## Na0.5Ca0.5Al1.5Si2.5O8 (labradorite)
Experimental results
formation enthalpy: -973.3 kcal/mol

## BaI2(H2O)2
Experimental results
formation enthalpy: -291.7 kcal/mol

## La2O3 (hexagonal, 298.15 K)
Experimental results
formation enthalpy: -428.7 kcal/mol

## Mn3O4
Experimental results
formation enthalpy: -336.5 kcal/mol

## KBrO4 (298 K)
Experimental results
formation enthalpy: -68.8 kcal/mol

## LuN (Fm-3m, NaCl type)
Experimental results
formation enthalpy: -72.2 kcal/mol

## Ca3Al2Si3O12 (grossular)
Experimental results
formation enthalpy: -1583.8 kcal/mol

## PuO2 (298 K)
Experimental results
formation enthalpy: -251 kcal/mol

## K2Al2Si2O8 (298 K)
Experimental results
formation enthalpy: -1013.4 kcal/mol

## MnB2 (298 K)
Experimental results
formation enthalpy: -19 kcal/mol

## VN (Fm-3m, NaCl type, 298 K)
Experimental results
formation enthalpy: -51.9 kcal/mol

## MnSe2
Experimental results
formation enthalpy: -40 kcal/mol

## C8K (298 K)
Experimental results
formation enthalpy: -7.8 kcal/mol

## Fe4N (298 K)
Experimental results
formation enthalpy: -2.65 kcal/mol

## NH3OHNO3 (solid, 298.16 K)
Experimental results
formation enthalpy: -86.3 kcal/mol

## Tl(OH)3 (298 K)
Experimental results
formation enthalpy: -156 kcal/mol

## CdSe (300 K)
Experimental results
formation enthalpy: -32.6 kcal/mol

## ZrAl2 (298 K)
Experimental results
formation enthalpy: -40.8 kcal/mol

## Mn(NO3)2(H2O)3 (298 K)
Experimental results
formation enthalpy: -355.1 kcal/mol

## PbTiO3 (298 K)
Experimental results
formation enthalpy: -286.5 kcal/mol

## NiBr2 (298 K)
Experimental results
formation enthalpy: -52 kcal/mol

## Mg2Ni (hexagonal, 298 K)
Experimental results
formation enthalpy: -12.4 kcal/mol

## Ca4Si3O10(H2O)1.5 (298 K)
Experimental results
formation enthalpy: -1439.9 kcal/mol

## SnS
Experimental results
formation enthalpy: -25.8 kcal/mol